Reported measurements

- Ge (density-of-states (averaged over bands)): electron mass (experimental) 0.55 m_e
- InAs (7e+15 carriers per cm³, n-type, liquid-nitrogen temperature, 77 K): electron mass (experimental) 0.026 m_e
- Ge (probably density-of-states): electron mass (experimental) 0.55 m_e
- Ge (Fd-3m, diamond, conductivity, 300 K): electron mass (experimental) 0.12 m_e
- BaO (600 K): electron mass (experimental) 0.59 m_e
- Mg2Si0.2Sn0.8 (polycrystal, 1.8e+20 carriers per cm³, density-of-states, n-type, Sb-doped, two conduction bands): electron mass (experimental) 1.3 m_e
- Ti0.94Nb0.06O2 (I41/amd, anatase, in the basal plane): electron mass (experimental) 0.6 m_e
- InSb (zone-centre band edge, estimated for 0 K, 0 K): electron mass (experimental) 0.014 m_e
- Ge (diamond structure, L valley, longitudinal): electron mass (experimental) 1.6 m_e
- In2O3 (at conduction band minimum, from fit of mass against electron concentration): electron mass (experimental) 0.18 m_e
- Si (density-of-states, per valley): electron mass (experimental) 0.33 m_e
- GaN: electron mass (experimental) 0.23 m_e